{"formula": "EuO (Fm-3m, rock-salt)", "source": "lab-measured", "Curie temperature [K]": 67}
{"formula": "CrTe2 (P-3m1, film, 1T, 7 monolayers thick, MBE-grown)", "source": "lab-measured", "Curie temperature [K]": 300}
{"formula": "(Fe0.8Co0.2)5GeTe2", "source": "lab-measured", "Curie temperature [K]": 337}
{"formula": "Fe (film, 4 monolayer epitaxial film on Cu84Al16(100), not bulk)", "source": "lab-measured", "Curie temperature [K]": 288}
{"formula": "Pb2MnReO6 (perovskite, ferrimagnetic)", "source": "lab-measured", "Curie temperature [K]": 103}
{"formula": "GdCo12B6 (polycrystal, SrNi12B6 type)", "source": "lab-measured", "Curie temperature [K]": 161}
{"formula": "UAsSe", "source": "lab-measured", "Curie temperature [K]": 118}
{"formula": "Fe3O4 (spinel)", "source": "lab-measured", "Curie temperature [K]": 850}
{"formula": "YFe2Co8Si2 (I4/mmm, ThMn12 type)", "source": "lab-measured", "Curie temperature [K]": 788}
{"formula": "Nd0.15La0.35Sr0.355Ca0.145CoO3 (rhombohedral perovskite)", "source": "lab-measured", "Curie temperature [K]": 233}
{"formula": "Nd0.7Ca0.05Sr0.25Mn0.98Ga0.02O3", "source": "lab-measured", "Curie temperature [K]": 247}
{"formula": "Pr0.68Ca0.22Bi0.1MnO3", "source": "lab-measured", "Curie temperature [K]": 113}
{"formula": "HoZn", "source": "lab-measured", "Curie temperature [K]": 80}
{"formula": "BiMn0.95Fe0.05O3 (monoclinic phase I)", "source": "lab-measured", "Curie temperature [K]": 109}
{"formula": "La0.7Sr0.3Mn0.8Al0.2O3", "source": "lab-measured", "Curie temperature [K]": 226.44}
{"formula": "Cu0.4Co0.6Fe2O4", "source": "lab-measured", "Curie temperature [K]": 758}